Experimental results

MnF2 (P42/mnm, rutile, Hill average from single-crystal elastic constants, 298 K) was studied experimentally, and its shear modulus equals 30.84 GPa.